Experimental results

Mg3La2(NO3)12(H2O)24 (at 589 nm, least principal value) by measurement -> refractive index 1.515